Values from experiment

Task: give the experimental result for RbCaF3 (Pm-3m, cubic perovskite, from Hill-average sound velocities, elastic, 298 K).
Answer: Debye temperature 358.7 K

Q: What Debye temperature has been measured for I2 (from specific heat at T near half the Debye temperature, calorimetric)?
A: 105 K.

Task: give the experimental result for Ni (diffraction, 298 K).
Answer: Debye temperature 406 K

Q: What Debye temperature has been measured for Cr (from Cv at about 56-291 K, calorimetric)?
A: 488 K.

Task: give the experimental result for Mn (calorimetric).
Answer: Debye temperature 385 K

Task: give the experimental result for AgBr (from specific heat at T near half the Debye temperature, calorimetric).
Answer: Debye temperature 140 K

Q: What Debye temperature has been measured for Au (from thermal expansion, thermal expansion)?
A: 180 K.

Q: What Debye temperature has been measured for Ce1.5Nd1.5Al (polycrystal, approximate, fit below 20 K, calorimetric)?
A: 180 K.

Task: give the experimental result for Mg1.8Fe0.2SiO4 (Pnma, olivine, elastic, 1000 K).
Answer: Debye temperature 688 K

Q: What Debye temperature has been measured for Ag (from about half the Debye temperature up to it, calorimetric)?
A: 220 K.

Q: What Debye temperature has been measured for Np (calorimetric)?
A: 259 K.

Q: What Debye temperature has been measured for Hf (for T near half the Debye temperature, calorimetric)?
A: 195 K.

Task: give the experimental result for Ag (limit T to 0 K, elastic, 0 K).
Answer: Debye temperature 226.4 K

Task: give the experimental result for AuGa2 (from 197Au recoil-free fraction).
Answer: Debye temperature 140 K

Q: What Debye temperature has been measured for Nb0.3Mo0.7 (Im-3m, bcc, calorimetric)?
A: 442 K.

Task: give the experimental result for Ti (fit to 10-300 K data, corrected from isotope to natural element).
Answer: Debye temperature 420 K